Measured properties

Experiments find that KI (3p1/2, for I) has a core-level binding energy of 931.6 eV.